According to lab measurements, MnSiN2 (Pna21, wurtzite-related, mean of 4 bonds, for Si-N) has a bond length of 1.76 Å. According to lab measurements, FePS3 (one of three inequivalent bond pairs in MS6 octahedron, for Fe-S) has a bond length of 2.549 Å. According to lab measurements, V3O5 (P2/c, low-temperature monoclinic, V(12)-O(22), third of three, for V-O, 298 K) has a bond length of 2.1316 Å. According to lab measurements, Li2Ni2Mo3O12 (Pnma, mean over tetrahedra, for Mo-O) has a bond length of 1.774 Å. According to lab measurements, PbO (red, tetragonal, for Pb-O) has a bond length of 2.3 Å. According to lab measurements, Ca (α, fcc, for Ca-Ca, 291 K) has a bond length of 3.947 Å. In the laboratory, LaPtSi (I41md, LaPtSi type, for La-Pt) shows a bond length of 3.204 Å. According to lab measurements, NiO (Fm-3m, NaCl type (B1), for Ni-O) has a bond length of 2.088 Å. In the laboratory, La (P63/mmc, hcp, for La-La) shows a bond length of 3.75 Å. In the laboratory, BiBr3 (α, mean of three short bonds, for Bi-Br) shows a bond length of 2.66 Å. According to lab measurements, Zr (α, hexagonal, α-Zr phase in samples with 0-10 at.% D, for Zr-Zr, 298 K) has a bond length of 3.181 Å. According to lab measurements, Mn7(OH)8(AsO4)2 (allactite, Mn(1) site, to non-hydroxyl O, for Mn-O) has a bond length of 2.185 Å.